- ZrMo2H3.98 (I41/a, tetragonal, air-exposed hydride, H content estimated): unit cell (experimental) a = 5.603 Å, c = 8.081 Å
- UGa5Os (P4/mmm, HoGa5Co type): unit cell (experimental) a = 4.318 Å, c = 6.813 Å
- MnSb2O4 (P42/mbc, Pb3O4 type): unit cell (experimental) c = 5.992 Å
- Y6CoGe2S14 (hexagonal): unit cell (experimental) a = 9.729 Å, c = 5.774 Å
- AlSb (F-43m, zincblende, 298 K): unit cell (experimental) a = 6.142 Å
- NH4Cl (Fm-3m, β, rocksalt): unit cell (experimental) a = 6.532 Å
- Ca2Al(OH)7(H2O)2.5 (double-layer, similar to C6): unit cell (experimental) a = 5.74 Å
- Ni(NH3)6(SO3F)2 (J1_1 (K2PtCl6 type)): unit cell (experimental) a = 11.48 Å